By experiment, one obtains for MnTe (incongruent (peritectic)) a melting point of 1155 °C.

By experiment, one obtains for Na2SO4(H2O)10 a melting point of 31 °C.

Measurements on Ga2SrCl6 (incongruent) yield a melting point of 300 °C.

By experiment, one obtains for LaBr3 (P63/m) a melting point of 783 °C.

By experiment, one obtains for PbSe (cubic) a melting point of 1065 °C.

By experiment, one obtains for LiI(H2O) a melting point of 131 °C.

By experiment, one obtains for SnCl4 a melting point of -36 °C.

Measurements on TiO2 (in 1 atm oxygen) yield a melting point of 1870 °C.

By experiment, one obtains for SiBr2I2 a melting point of 38 °C.

By experiment, one obtains for Na2W4O13 (incongruent) a melting point of 784 °C.

Measurements on Cs4V2O7 yield a melting point of 892 °C.

By experiment, one obtains for Li2CrO4 a melting point of 482 °C.